Experimental results

compound & method & refractive index \\
\hline
Al0.25Ga0.25In0.5P (at 570 nm) & experiment & 3.5 \\
GaAs (F-43m, at 870 nm, zinc blende, close to bandgap wavelength) & experiment & 3.6 \\
H6(PO4)2(H2O)1 (at 589 nm, least principal value) & experiment & 1.5 \\
NaAlSiO4 (at 589 nm, nepheline (hexagonal), in the basal plane) & experiment & 1.5 \\
Y2O3 (film, sputtered film, visible range) & experiment & 1.9 \\
Sn (at 589 nm) & experiment & 3.1 \\
MgSiO3 (at 589 nm, monoclinic pyroxene, least principal value) & experiment & 1.6 \\
(NH4)2MnF5 (at 589 nm, greatest principal value) & experiment & 1.5 \\
Ca5Si6O17(H2O)5 (C2221, at 589 nm, tobermorite, middle principal value) & experiment & 1.6 \\
NaI (Tl-doped) & experiment & 1.8 \\
Ge (low-energy (long-wavelength) limit) & experiment & 4 \\
LiInSe2 (at 10000 nm, as-grown crystal, n_Y, middle principal value) & experiment & 2.3 \\
PbI2 & experiment & 2.7 \\
Ca4Al6O12(SO4) (at 589 nm, sodalite-like) & experiment & 1.6 \\
NaCl (rock salt) & experiment & 1.5 \\
Cd3(SO4)3(H2O)8 (at 589 nm, middle principal value) & experiment & 1.6 \\
W (at 248 nm, 298 K) & experiment & 3.4 \\
KMg3AlSi3O10(OH)2 (at 589 nm, phlogopite, natural crystal, near-ideal composition, middle principal value) & experiment & 1.6 \\
Ca2SiO4 (Pnma, at 589 nm, γ, greatest principal value) & experiment & 1.7 \\
LaF3 (film, at 248 nm) & experiment & 1.6 \\
Au (at 1064 nm) & experiment & 0.12 \\
Be2(BO3)(OH) (at 589 nm, hambergite, middle principal value) & experiment & 1.6 \\
CdS (at 535 nm, in the basal plane) & experiment & 2.6 \\
Pb (at 206 nm) & experiment & 0.71 \\
Ca (at 580 nm) & experiment & 0.29 \\
GaAs (approximate) & experiment & 3.4 \\
AlP (at the band-gap energy) & experiment & 3 \\
NiSO4(H2O)7 (at 589 nm, orthorhombic, greatest principal value) & experiment & 1.5 \\
CaSiO3 (at 589 nm, wollastonite, natural near-ideal sample, least principal value) & experiment & 1.6 \\
B(OH)3 (at 589 nm, middle principal value) & experiment & 1.5 \\
CdS (at 1000 nm, hexagonal, along c, 298 K) & experiment & 2.4 \\
BaCl2 (Pnma, at 589 nm, orthorhombic C23, least principal value) & experiment & 1.7 \\